Measured properties

Experiments find that Th2Ag (I4/mcm, C16) has a unit cell of a = 7.581 Å, c = 5.854 Å.

Experiments find that Tl7Pb (cubic) has a unit cell of a = 4.86 Å.

Experiment gives Bi2.2Sr2Ca0.8Cu2O8 (orthorhombic subcell) a unit cell of a = 5.414 Å, b = 5.418 Å, c = 30.89 Å.

Experiment gives Al2(SeO3)3(H2O)6 (P31c) a unit cell of a = 8.802 Å, c = 10.707 Å.

Experiments find that PtSn2 (Fm-3m, fluorite or antifluorite type) has a unit cell of a = 6.426 Å.

Experiments find that ThB2O5 (monoclinic) has a unit cell of a = 11.554 Å, b = 6.937 Å, c = 10.256 Å.

Experiment gives ErPt3 (Pm-3m, ordered Cu3Au type) a unit cell of a = 4.05 Å.

Experiments find that YFeO3 (GdFeO3 type) has a unit cell of a = 5.283 Å, b = 5.592 Å, c = 7.603 Å.

Experiment gives MgIn2O4 (Fd-3m, spinel, inverse spinel) a unit cell of a = 8.81 Å.

Experiments find that NdCo4B (P6/mmm, CeCo4B type, 298 K) has a unit cell of a = 5.079 Å.

Experiments find that Rb (bcc) has a unit cell of a = 5.6 Å.

Experiment gives Gd2Y4Fe23 (Fm-3m, powder, Th6Mn23 type) a unit cell of a = 12.114 Å.

Experiments find that Mo6S6O2 has a unit cell of a = 9.14 Å, c = 10.82 Å.

Experiments find that Rh17S15 (cubic) has a unit cell of a = 9.911 Å.

Experiments find that Zn0.98Ni0.01Co0.01O (P63mc, powder, wurtzite, nominal composition, calcined at 1100 C) has a unit cell of c = 5.205 Å.

Experiment gives RhAs (MnP type (B31)) a unit cell of a = 5.645 Å.

Experiments find that ErPr2S4 (I-43d, Th3P4 type) has a unit cell of a = 8.53 Å.

Experiment gives ZrTe2 (P-3m1, CdI2 type) a unit cell of a = 3.95 Å.

Experiment gives TaC a unit cell of a = 4.454 Å.

Experiment gives (NH4)2NaBi(NO2)6 (cubic) a unit cell of a = 10.99 Å.

Experiments find that K2BaFe(NO2)6 (J2_1 or related structure) has a unit cell of a = 10.43 Å.

Experiments find that Cu2S (chalcocite) has a unit cell of a = 15.246 Å, b = 11.884 Å, c = 13.494 Å.

Experiments find that Ba(La0.5Nb0.5)O3 (tetragonal perovskite) has a unit cell of a = 8.607 Å, c = 8.69 Å.

Experiment gives Sr2NH (rocksalt-based) a unit cell of a = 10.9 Å.